{"formula": "RbCl (Fm-3m, NaCl structure, 300 K)", "source": "measured", "static permittivity": 4.9}
{"formula": "Nb2O5 (film, anodic oxide film)", "source": "measured", "static permittivity": 41}